Reported measurements

## Ga (orthorhombic)
Measured results
linear thermal expansion coefficient: 18 10⁻⁶/K